Experimental results

Experiments find that BeAl2O4 (Cr3+ doped, in 700-830 nm laser band, along b) has a refractive index of 1.748. Experiment gives CsBr (at 27300 nm, 300 K) a refractive index of 1.6203.